Reported measurements

Task: give the experimental result for Au (annealed).
Answer: thermal conductivity 300 W/(m K)

Q: What thermal conductivity has been measured for TiB2 (P6/mmm, AlB2 type, 1273 K)?
A: 46 W/(m K).